For K₂CdSnS₄, the band gap is 2.2 eV.

The band gap in CdP₂ amounts to 2.02 eV.